Values from experiment

## Ru (heat of sublimation at 25 C, 298 K)
Measured results
cohesive energy: 670 kJ/mol

## As (grey, standard enthalpy of atomization)
Measured results
cohesive energy: 303 kJ/mol

## Cr2O3 (atomisation enthalpy at 298 K, 298.15 K)
Measured results
cohesive energy: 2680.4 kJ/mol

## W (enthalpy of sublimation at 25 C, 298 K)
Measured results
cohesive energy: 858.9 kJ/mol